Values from experiment

[experimental] KNbO3 (at 488 nm, orthorhombic, along a, 298 K): refractive index = 2.3526
[experimental] CsI (8-12 um infrared band): refractive index = 1.74
[experimental] Ni (at 589 nm, bulk sample): refractive index = 1.79
[experimental] SiO2 (quartz, visible range): refractive index = 1.55
[experimental] ZnO (film, at 550 nm): refractive index = 2
[experimental] TiO2 (film, at 650 nm, evaporated layer): refractive index = 2.72
[experimental] SiO2 (amorphous, at 3245 nm, 299 K): refractive index = 1.4135
[experimental] Al2OSiO4 (at 589 nm, β, greatest principal value): refractive index = 1.644